{"formula": "GaN (P63mc, film, wurtzite, derived from measured LO/TO frequencies with epsilon infinity 5.29, along c)", "source": "experimental", "static permittivity": 10.1}
{"formula": "SiC (α)", "source": "experimental", "static permittivity": 10}
{"formula": "CsI (Pm-3m, CsCl structure, 75 K)", "source": "experimental", "static permittivity": 6.34}
{"formula": "Pb(Yb0.5Nb0.5)0.6Ti0.4O3 (poled, free (constant stress), along [001])", "source": "experimental", "static permittivity": 2700}
{"formula": "Si3N4 (amorphous, film)", "source": "experimental", "static permittivity": 7}
{"formula": "LiF (at 100 Hz-10 MHz, 353 K)", "source": "experimental", "static permittivity": 9.11}
{"formula": "C (Fd-3m, diamond, type II)", "source": "experimental", "static permittivity": 5.7}
{"formula": "Na0.395K0.07Bi0.465Ba0.07TiO3 (ceramic)", "source": "experimental", "static permittivity": 650}
{"formula": "Pb0.988(Ti0.48Zr0.52)0.976Nb0.024O3 (ceramic, perovskite, tetragonal, poled, clamped (constant strain), c = poling axis, along c)", "source": "experimental", "static permittivity": 830}
{"formula": "Li2MgTi0.7(MgNb2)0.1O4 (ceramic, microwave frequency)", "source": "experimental", "static permittivity": 16.19}
{"formula": "Al2O3 (film, 10 nm thick film, 298 K)", "source": "experimental", "static permittivity": 8.8}
{"formula": "BaTi0.92Ga0.08O2.96 (P63/mmc, ceramic, hexagonal, 6H BaTiO3 type, microwave frequency)", "source": "experimental", "static permittivity": 72}
{"formula": "MgFe2O4 (ceramic, at 6.6 cm wavelength, sintered at 1200 °C, quenched)", "source": "experimental", "static permittivity": 9.66}
{"formula": "K4Fe(CN)6(H2O)3 (small AC field, along b, 218.5 K)", "source": "experimental", "static permittivity": 6}
{"formula": "Nb2O5 (B, 70 Hz to 100 MHz, along a, 298 K)", "source": "experimental", "static permittivity": 50}
{"formula": "CaTi0.7Al0.15Ta0.15O3 (ceramic, at 8 GHz)", "source": "experimental", "static permittivity": 65.4}
{"formula": "CaCO3 (R-3c, calcite, static, in the basal plane)", "source": "experimental", "static permittivity": 8.48}
{"formula": "MgO (at 1 kHz, 300 K)", "source": "experimental", "static permittivity": 9.6}
{"formula": "Lu2O3 (film, cubic, thin film)", "source": "experimental", "static permittivity": 11}
{"formula": "PbTe (approximate value, 0 K)", "source": "experimental", "static permittivity": 1500}
{"formula": "ZrO2 (film, spray pyrolysis film, about 98 nm, processed at 450 C, approximate value)", "source": "experimental", "static permittivity": 14}
{"formula": "BaSO4 (barite, along a)", "source": "experimental", "static permittivity": 8.1}
{"formula": "NaF (Fm-3m, NaCl structure, 500 Hz to 20 MHz, 300 K)", "source": "experimental", "static permittivity": 5.1}
{"formula": "Si3N4 (298 K)", "source": "experimental", "static permittivity": 10}
{"formula": "BaTiO3 (ceramic, poled, along poling axis, clamped)", "source": "experimental", "static permittivity": 1260}
{"formula": "PbZr0.7Ti0.3O3 (film, at 1 kHz, oriented film, along [001])", "source": "experimental", "static permittivity": 600}
{"formula": "SiO2 (quartz, X cut, clamped (constant strain), along a)", "source": "experimental", "static permittivity": 4.5}
{"formula": "TlCl (Pm-3m, CsCl type, 1.5 K)", "source": "experimental", "static permittivity": 37.6}
{"formula": "YTiTaO6 (ceramic, euxenite, microwave frequency)", "source": "experimental", "static permittivity": 22.1}
{"formula": "Si3N4 (amorphous, film, barrier film, written as SiN)", "source": "experimental", "static permittivity": 7}
{"formula": "CaF2 (fluorite, at 75 cm wavelength)", "source": "experimental", "static permittivity": 6.7}
{"formula": "Ta2O5 (film, hexagonal)", "source": "experimental", "static permittivity": 50}